formula	refractive index (measured)
K6Nd4(SO4)9(H2O)8 (at 589 nm, middle principal value)	1.555
AlO(OH) (at 589 nm, diaspore, mean over polarisations)	1.71
CuGaSe2 (film, at 810 nm, at 1.53 eV)	2.73
SiO2 (amorphous, at 434.048 nm, fused quartz, 293 K)	1.4669
Bi12GeO20 (film, polycrystalline sputtered film)	2.6
Na2H2P2O7 (at 589 nm, monoclinic)	1.51
SiO2 (amorphous, at 589 nm, fused quartz)	1.459
KOH (at 589 nm, middle principal value)	1.492
CsI (Na-activated, 298 K)	1.84
KCl (at 884 nm, sylvine)	1.481
RbMnCl3 (P63/mmc, at 605 nm, hexagonal, in the basal plane)	1.6898
CaMoO4 (I41/a, at 533 nm, powellite, artificial, along c)	1.993
Mg(B3O5)2 (at 589 nm, least principal value)	1.442
LiBr (Fm-3m, rocksalt)	1.78
H2O (at 1e+06 nm, ice, 272 K)	1.7816
KH2PO4 (wavelength within 546-633 nm, along c)	1.47
LiCaAlF6 (P-31c, at 589 nm, colquiriite, in the basal plane)	1.388
MgK2(SO4)2(H2O)6 (at 589 nm, middle principal value, 298 K)	1.4629
BaSO4 (at 589 nm, rhombic, greatest principal value)	1.649
NH4HSO4 (orthorhombic, biaxial crystal)	1.48
CaU2Si6O19(H2O)5 (at 589 nm, haiweeite, least principal value)	1.571
HIO3 (at 1200 nm, α, greatest principal value)	1.9436
PbF2 (film, infrared)	1.62
Na5P3O10(H2O)6 (at 589 nm, greatest principal value)	1.482
AlO(OH) (at 589 nm, diaspore, natural ore specimen, optical constants reported as atypical, middle principal value)	1.722
KAlSi2O6 (I41/a, at 589 nm, leucite, tetragonal, greatest principal value)	1.509
CsBr (at 5000 nm)	1.667
GaSe (THz range, in the basal plane)	3.25
KAlSi3O8 (at 589 nm, microcline, middle principal value)	1.53
CaZrBAl9O18 (P63, at 589 nm, painite, in the basal plane)	1.816
MnTiO3 (at 589 nm, pyrophanite, along c)	2.21
LiNbO3 (at 532 nm, in the basal plane)	2.3149